Gap
- CuAlTe2: 2.06 eV
- Cu4SnS4: 0.92 eV